Laboratory data

According to lab measurements, Fe3Al2Si3O12 (mean Si-O distance in the silicate tetrahedra, for Si-O) has a bond length of 1.634 Å. In the laboratory, NaHF2 (F...F distance across hydrogen bond in HF2 ion, for F-F) shows a bond length of 2.264 Å. In the laboratory, CaNiN (P42/mmc, for Ni-N) shows a bond length of 1.79 Å. In the laboratory, SbSI (Pnma, paraelectric (phase I), for Sb-S, 308 K) shows a bond length of 2.492 Å. In the laboratory, PtSb2 (pyrite type, for Sb-Sb, 298 K) shows a bond length of 2.79 Å. According to lab measurements, AuCl3 (bridging Au(III)-Cl in Au2Cl6 units, for Au-Cl) has a bond length of 2.33 Å. In the laboratory, PbMo6S8 (R-3, Chevrel phase, average of two intracluster distances, for Mo-Mo) shows a bond length of 2.705 Å. According to lab measurements, WO3 (orthorhombic, for W-O) has a bond length of 1.83 Å.